Q: What activation energy of diffusion has been measured for Th (polycrystal, β, for Nb, 1643 to 1933 K)?
A: 201.8 kJ/mol.

Q: What activation energy of diffusion has been measured for SiO2 (amorphous, molecular water, diffusion-reaction analysis, for H2O)?
A: 70 kJ/mol.

Task: give the experimental result for Zr (Im-3m, β (bcc), for N).
Answer: activation energy of diffusion 128.4 kJ/mol

Task: give the experimental result for W (N2 pressure 1-25 torr, for N, 1273 to 2073 K).
Answer: activation energy of diffusion 150.3 kJ/mol

Q: What activation energy of diffusion has been measured for Th (Fm-3m, fcc, for Th)?
A: 320 kJ/mol.

Q: What activation energy of diffusion has been measured for Fe (for Ni, 973 to 1173 K)?
A: 259.2 kJ/mol.

Task: give the experimental result for MgO (for O, 1773 to 2023 K).
Answer: activation energy of diffusion 536 kJ/mol

Q: What activation energy of diffusion has been measured for SiO2 (amorphous, vitreous silica, molecular diffusion, D = D'T exp(-Q/RT), for Ne)?
A: 37 kJ/mol.

Task: give the experimental result for Fe0.96Sb0.04 (chemical diffusion, for Sb, 973 to 1223 K).
Answer: activation energy of diffusion 220 kJ/mol

Q: What activation energy of diffusion has been measured for Ti (polycrystal, β, second term (Q2) of two-exponential fit, for Mo, 1173 to 1923 K)?
A: 180 kJ/mol.

Q: What activation energy of diffusion has been measured for Zr (for W, 1173 to 1523 K)?
A: 233.6 kJ/mol.

Q: What activation energy of diffusion has been measured for Ce (γ, for Co, 920 to 1000 K)?
A: 35.6 kJ/mol.

Task: give the experimental result for UO2 (Fm-3m, fluorite, volume diffusion, approximate value, for U).
Answer: activation energy of diffusion 540 kJ/mol

Q: What activation energy of diffusion has been measured for Ag (fcc, for Ag)?
A: 184.5 kJ/mol.

Q: What activation energy of diffusion has been measured for Fe0.259Ni0.741 (for Ni, 1173 to 1473 K)?
A: 253 kJ/mol.

Task: give the experimental result for Ni (for Ni).
Answer: activation energy of diffusion 290 kJ/mol

Q: What activation energy of diffusion has been measured for Ni0.934Nb0.066 (for Ni, 1303 to 1503 K)?
A: 280.9 kJ/mol.

Q: What activation energy of diffusion has been measured for NaCl (for Cl, 903 to 1073 K)?
A: 215 kJ/mol.

Task: give the experimental result for Si (for Si).
Answer: activation energy of diffusion 424 kJ/mol

Task: give the experimental result for Sn (for Hg, along c, 447 to 499 K).
Answer: activation energy of diffusion 105.9 kJ/mol

Q: What activation energy of diffusion has been measured for Fe (γ, interstitial, for H)?
A: 39 kJ/mol.

Task: give the experimental result for Nb (below 223 K, for H).
Answer: activation energy of diffusion 6.5 kJ/mol

Q: What activation energy of diffusion has been measured for Fe (fcc, for H)?
A: 43.1 kJ/mol.

Q: What activation energy of diffusion has been measured for FeO (approximate, iron-deficient Fe1-xO, for Fe)?
A: 125 kJ/mol.

Q: What activation energy of diffusion has been measured for Co0.299Ni0.701 (chemical interdiffusion, for Ni, 1153 to 1573 K)?
A: 254.1 kJ/mol.

Q: What activation energy of diffusion has been measured for Fe (α, chemical diffusion, about 0.7-3.0 at.% Ti, for Ti, 1348 to 1498 K)?
A: 247.9 kJ/mol.

Q: What activation energy of diffusion has been measured for Si (for Al, 1400 to 1700 K)?
A: 323 kJ/mol.

Task: give the experimental result for Cu (for Sb, 993 to 1288 K).
Answer: activation energy of diffusion 182.5 kJ/mol

Task: give the experimental result for U0.995Nb0.005 (chemical interdiffusion, for Nb, 1073 to 1269 K).
Answer: activation energy of diffusion 108 kJ/mol

Task: give the experimental result for NaCl (for Co, 880 to 1030 K).
Answer: activation energy of diffusion 106 kJ/mol

Task: give the experimental result for Fe0.873Cr0.127 (polycrystal, α, paramagnetic, for Fe).
Answer: activation energy of diffusion 244.9 kJ/mol

Task: give the experimental result for Cr0.27Fe0.73 (for Fe, 1313 to 1673 K).
Answer: activation energy of diffusion 211 kJ/mol